Reported measurements

Experiments find that Pb2P2O7 (284 to 371 K) has a heat capacity of 48 cal/(mol K). Experiments find that Sn (I41/amd, white, 298 K) has a heat capacity of 6.5 cal/(mol K).